As measured, BaWO4 (tetragonal) is found to have a melting point of 1475 °C.
As measured, Na4P2O7(H2O)10 (incongruent) is found to have a melting point of 70 °C.
As measured, RbMnF3 is found to have a melting point of 947 °C.
Li7Pb2 was studied experimentally, and its melting point equals 726 °C.
As measured, V2O5 (in air) is found to have a melting point of 675 °C.
As measured, Mn5Si3 (D8_8) is found to have a melting point of 1300 °C.
Nb (Im-3m, bcc) was studied experimentally, and its melting point equals 2500 °C.
As measured, Ti is found to have a melting point of 1678 °C.